Measured properties

- Te: pressure slope of the gap (experimental) -190 meV/GPa
- GaSb (direct gap at zone centre): pressure slope of the gap (experimental) 145 meV/GPa